Experimental results

Q: What Debye temperature has been measured for Na8Si46 (Pm-3n, powder, clathrate type-I, diffraction)?
A: 570 K.

Task: give the experimental result for Sn (tetragonal).
Answer: Debye temperature 195 K

Q: What Debye temperature has been measured for Fe (from temperature where cv = 2.856R, calorimetric)?
A: 455 K.

Task: give the experimental result for Hg (rhombohedral, mean characteristic temperature).
Answer: Debye temperature 69 K

Q: What Debye temperature has been measured for Pr (from specific heat at T near half the Debye temperature, calorimetric)?
A: 120 K.

Q: What Debye temperature has been measured for TaSi2 (Bloch-Grüneisen fit, current along given direction, along [10-10], resistivity)?
A: 375 K.

Q: What Debye temperature has been measured for Zr?
A: 289 K.

Q: What Debye temperature has been measured for Te (limit T to 0 K, calorimetric)?
A: 152 K.